Measured properties

- NaAl3Si3O10(OH)2 (paragonite, disordered, 298 K): formation enthalpy (lab-measured) -5933 kJ/mol
- PtBr4 (298.15 K): formation enthalpy (lab-measured) -158.9 kJ/mol
- HgS (F-43m, metacinnabar, 298.15 K): formation enthalpy (lab-measured) -46.27 kJ/mol
- LiAl (298 K): formation enthalpy (lab-measured) -48.1 kJ/mol
- SiO2 (P42/mnm, stishovite): formation enthalpy (lab-measured) -861 kJ/mol
- Ba2MgUO6 (perovskite type, 298.15 K): formation enthalpy (lab-measured) -3245.9 kJ/mol
- SnSb2Te4 (298 K): formation enthalpy (lab-measured) -140.4 kJ/mol
- K2UO4 (298 K): formation enthalpy (lab-measured) -1921.3 kJ/mol
- Al2SiO5 (298 K): formation enthalpy (lab-measured) -2590.3 kJ/mol
- NaClO3: formation enthalpy (lab-measured) -358 kJ/mol
- Co0.93Se (γ, recalculated from 700 K with estimated heat capacity, 298.15 K): formation enthalpy (lab-measured) -52.7 kJ/mol
- TiB2 (hexagonal, 298 K): formation enthalpy (lab-measured) -315.9 kJ/mol
- Na3Bi: formation enthalpy (lab-measured) -191 kJ/mol
- H0.30VO2 (rutile, 298 K): formation enthalpy (lab-measured) -729.17 kJ/mol
- PbSiO3 (298 K): formation enthalpy (lab-measured) -1145 kJ/mol
- Fe0.95O (Fm-3m, NaCl type, 298 K): formation enthalpy (lab-measured) -264 kJ/mol
- BaUO3 (adopted value, derived from oxygen-rich BaUO3+x samples, 298.15 K): formation enthalpy (lab-measured) -1690 kJ/mol
- Al2SiO5 (kyanite, 298.15 K): formation enthalpy (lab-measured) -2593.8 kJ/mol
- AuSb2: formation enthalpy (lab-measured) -13.1 kJ/mol
- LaCl3 (298 K): formation enthalpy (lab-measured) -1072.2 kJ/mol
- MgSiO3 (enstatite (monoclinic), 298 K): formation enthalpy (lab-measured) -1545 kJ/mol
- InCl (cubic, 298 K): formation enthalpy (lab-measured) -186.2 kJ/mol
- SiO2 (amorphous, 298.15 K): formation enthalpy (lab-measured) -899.7 kJ/mol
- CaAl12O19 (hibonite, 298 K): formation enthalpy (lab-measured) -10700 kJ/mol
- ZrB2 (298 K): formation enthalpy (lab-measured) -324 kJ/mol
- Re2O7: formation enthalpy (lab-measured) -1241 kJ/mol
- SbI3 (trigonal): formation enthalpy (lab-measured) -98 kJ/mol
- Al0.22Cu0.78 (α2, 298 K): formation enthalpy (lab-measured) -14.6 kJ/mol
- CdS (298 K): formation enthalpy (lab-measured) -149.5 kJ/mol
- Pt0.9Ni0.1 (solid solution, from solid Pt and Ni, 298 K): formation enthalpy (lab-measured) -3.2 kJ/mol
- LaN (Fm-3m, rock-salt, 298 K): formation enthalpy (lab-measured) -303.34 kJ/mol
- FeCl3(H2O)6 (C2/m, 298 K): formation enthalpy (lab-measured) -2226 kJ/mol